Ga2PbGeS6 (orthorhombic, calculated from X-ray cell) by measurement -> density 4.26 g/cm³
Mn2(AsO4)(OH) (sarkinite, 288 K) by measurement -> density 4.178 g/cm³
Os by measurement -> density 23 g/cm³
Ce2S3 (β) by measurement -> density 5.07 g/cm³